What is the forbidden gap of Sc3CoC4? It has none, as it is a metal. UCo2 is a metal (E_g = 0 eV). Consider cobalt triphosphide (CoP3), which has a forbidden gap of 0.43 eV. Co2Sc is a metallic conductor, and has no forbidden gap.